Reported measurements

GaAs ((110) face, zinc-blende) | measured | surface energy 0.86 J/m²
NaCl (Fm-3m, (100) face, NaCl structure) | measured | surface energy 0.28 J/m²
CaF2 (experimental) | measured | surface energy 0.45 J/m²
C (Fd-3m, (111) face, diamond) | measured | surface energy 5.5 J/m²
CaF2 (78 K) | measured | surface energy 0.45 J/m²
SiO2 ((10-10) face, quartz) | measured | surface energy 1 J/m²